Reported measurements

In the laboratory, Zr3N4 (cubic) shows a unit cell of a = 6.74 Å.

According to lab measurements, Al5C3N (P63mc, E9_4 type) has a unit cell of a = 3.29 Å, c = 21.64 Å.

In the laboratory, BaMn0.33Ti0.67O2.84 (P63/mmc, 6H, prepared in vacuum, oxygen-deficient) shows a unit cell of a = 5.61 Å, c = 13.8 Å.

According to lab measurements, Pb5(AsO4)3Cl (mimetite-M (clinomimetite), monoclinic, unique axis c, gamma 119.88 deg) has a unit cell of a = 10.189 Å, b = 20.371 Å, c = 7.46 Å.

According to lab measurements, Ta3N5 has a unit cell of a = 3.89 Å, b = 10.21 Å, c = 10.26 Å.

According to lab measurements, SmB100 (cubic) has a unit cell of a = 23.487 Å.

In the laboratory, KB5O8(H2O)4 shows a unit cell of a = 11.065 Å, b = 11.171 Å, c = 9.054 Å.

In the laboratory, Co2SiO4 (Fd-3m, γ (spinel), 296 K) shows a unit cell of a = 8.139 Å.

According to lab measurements, Fe0.5Cu0.5 (Fm-3m, powder, fcc, ball-milled, nanocrystalline metastable solid solution) has a unit cell of a = 3.645 Å.

According to lab measurements, KNbO3 (Pm-3m, cubic perovskite, 783 K) has a unit cell of a = 4.025 Å.

According to lab measurements, Na (bcc) has a unit cell of a = 4.29 Å.

According to lab measurements, PuB2 (P6/mmm, AlB2 type) has a unit cell of a = 3.18 Å, c = 3.94 Å.

According to lab measurements, Ba0.65Ga10.80O16.84 (P63/mmc, β-alumina type) has a unit cell of a = 5.859 Å, c = 23.192 Å.

According to lab measurements, Al15Fe6Si5 (τ5, hexagonal) has a unit cell of a = 12.3 Å, c = 26.2 Å.

According to lab measurements, K3PCr4O16 has a unit cell of a = 9.512 Å, b = 11.74 Å, c = 14.74 Å.

According to lab measurements, HoFe2H4.5 (powder) has a unit cell of a = 7.88 Å.

According to lab measurements, Zn65.6Mg17.8Gd16.6 ((Zn,Mg)5RE type, hexagonal) has a unit cell of a = 9.096 Å, c = 9.411 Å.

In the laboratory, Pb2Mn2Si2O9 (kentrolite) shows a unit cell of a = 6.961 Å, b = 11.018 Å, c = 9.964 Å.

According to lab measurements, Fe2O3 (R-3c, hematite) has a unit cell of a = 5.029 Å, c = 13.73 Å.

In the laboratory, WSi2 (tetragonal) shows a unit cell of a = 3.218 Å, c = 7.896 Å.

In the laboratory, Ce2Zr2O7 (Fd-3m, powder, pyrochlore) shows a unit cell of a = 10.701 Å.

In the laboratory, Nb2O5 (H, α-monoclinic) shows a unit cell of c = 19.47 Å.

According to lab measurements, CdLu4S7 (monoclinic) has a unit cell of a = 12.54 Å, b = 3.7 Å, c = 11.3 Å.

In the laboratory, Ba3Ce2(CO3)5F2 (cebaite-(Ce)) shows a unit cell of a = 21.426 Å.

In the laboratory, Ti5O9 (triclinic) shows a unit cell of a = 5.57 Å, b = 7.12 Å, c = 8.86 Å.

In the laboratory, Ga (γ) shows a unit cell of a = 10.593 Å, b = 13.523 Å, c = 5.203 Å.

According to lab measurements, YbFBr (P4/nmm, PbFCl type) has a unit cell of a = 3.983 Å, c = 7.546 Å.

In the laboratory, NaAlSi2O6 (polycrystal, jadeite, recovered from high pressure, in multiphase aggregate) shows a unit cell of a = 9.405 Å.

In the laboratory, RbBr shows a unit cell of a = 6.86 Å.

According to lab measurements, HfPt (Pm-3m, CsCl type) has a unit cell of a = 3.362 Å.

According to lab measurements, SrFeO3 (P4/mmm, powder, tetragonal perovskite, oxygen-deficient (3-delta, delta not given), prepared in air) has a unit cell of a = 3.865 Å, c = 3.849 Å.

In the laboratory, Pu(SO4)2(H2O)4 (β) shows a unit cell of a = 14.544 Å, b = 10.98 Å, c = 5.667 Å.